Experimental results

## Ga2Te3 (F-43m, α, cubic)
Experimental results
hole mobility: 26 cm²/(V s)

## SnTe (Fm-3m, rock-salt, 300 K)
Experimental results
hole mobility: 840 cm²/(V s)